Experimental results

[experimental] Si (adiabatic, 298 K): elastic constant C44 = 79.6 GPa
[experimental] NaF (villiaumite, 298 K): elastic constant C44 = 28 GPa
[experimental] Al (Fm-3m, fcc, extrapolated to 0 K, 0 K): elastic constant C44 = 31.6 GPa
[experimental] FeS2 (Pa-3, pyrite, 573 K): elastic constant C44 = 100.5 GPa
[experimental] NH3SO3 (orthorhombic, 293 K): elastic constant C44 = 15.82 GPa
[experimental] Si (Fd-3m, diamond): elastic constant C44 = 80 GPa
[experimental] Li (Im-3m, bcc): elastic constant C44 = 9.6 GPa
[experimental] Ir (Fm-3m, fcc, adiabatic, 298 K): elastic constant C44 = 270 GPa
[experimental] H2O (ice, 268 K): elastic constant C44 = 3.19 GPa
[experimental] SiC (F-43m, 3C): elastic constant C44 = 256 GPa
[experimental] CsAl(SO4)2(H2O)12 (298 K): elastic constant C44 = 8.39 GPa
[experimental] NH4H2AsO4: elastic constant C44 = 6.85 GPa
[experimental] MgF2 (tetragonal, 298 K): elastic constant C44 = 55.2 GPa
[experimental] BeO (P63mc, wurtzite (bromellite), measured values adjusted to 0 K): elastic constant C44 = 152 GPa